Measured properties

[lab-measured] LiTaO3: elastic constant C14 = -11 GPa
[lab-measured] La3Ga5SiO14 (langasite): elastic constant C14 = 14.38 GPa
[lab-measured] LiNbO3 (298 K): elastic constant C14 = 8.3 GPa
[lab-measured] SiO2 (quartz): elastic constant C14 = 18 GPa
[lab-measured] SiO2 (quartz): elastic constant C14 = 16.9 GPa
[lab-measured] Fe2O3 (trigonal, 298 K): elastic constant C14 = -12.47 GPa
[lab-measured] La3Ga5SiO14 (langasite): elastic constant C14 = -14.12 GPa
[lab-measured] Te (293 K): elastic constant C14 = 13.7 GPa
[lab-measured] SiO2 (α quartz, constant electric field): elastic constant C14 = -17.9 GPa
[lab-measured] NaNO3 (soda niter, 298 K): elastic constant C14 = 8.2 GPa
[lab-measured] MgCO3 (magnesite, 298 K): elastic constant C14 = -19 GPa
[lab-measured] LiTaO3 (trigonal, 298 K): elastic constant C14 = -11 GPa
[lab-measured] Bi (trigonal, 295 K): elastic constant C14 = 7.17 GPa
[lab-measured] LiNbO3 (constant electric field): elastic constant C14 = 9 GPa
[lab-measured] NaAlSi3O8 (low albite, x2 parallel to b, x1 perpendicular to b and c): elastic constant C14 = 5.1 GPa
[lab-measured] Bi (adiabatic, 298 K): elastic constant C14 = 7.17 GPa
[lab-measured] SiO2 (α-quartz): elastic constant C14 = -17.9 GPa
[lab-measured] LiNbO3 (constant electric field): elastic constant C14 = 8.12 GPa
[lab-measured] LiNbO3 (R3c): elastic constant C14 = 9 GPa
[lab-measured] LiNbO3 (trigonal, adiabatic, 298 K): elastic constant C14 = 8 GPa
[lab-measured] V2O3 (high-temperature metallic phase, 273 K): elastic constant C14 = 17 GPa